Laboratory data

[lab-measured] Te (P3121): heat capacity = 26 J/(mol K)
[lab-measured] Na2O2 (P-62m, hexagonal, 298 K): heat capacity = 89 J/(mol K)
[lab-measured] Sm2O3 (monoclinic B-type, 298.15 K): heat capacity = 114 J/(mol K)
[lab-measured] Fe2O3 (hematite, 293 K): heat capacity = 106 J/(mol K)
[lab-measured] Ni0.88Se (298 K): heat capacity = 48 J/(mol K)
[lab-measured] BaF2: heat capacity = 70 J/(mol K)
[lab-measured] Ir (fcc, 298 K): heat capacity = 25 J/(mol K)
[lab-measured] Pt (mean specific heat): heat capacity = 26 J/(mol K)
[lab-measured] Tc (hcp, 298 K): heat capacity = 24 J/(mol K)
[lab-measured] Ag: heat capacity = 26 J/(mol K)
[lab-measured] SiI4 (298.15 K): heat capacity = 108 J/(mol K)
[lab-measured] C (graphite, 293 K): heat capacity = 8.5 J/(mol K)
[lab-measured] Nd (α, 298 K): heat capacity = 28 J/(mol K)
[lab-measured] W (mean 0-100 C, 273 to 373 K): heat capacity = 24 J/(mol K)
[lab-measured] Cr (Im-3m, bcc, 298 K): heat capacity = 24 J/(mol K)
[lab-measured] K2B4O7 (from smoothed enthalpy measurements, 298.15 K): heat capacity = 170 J/(mol K)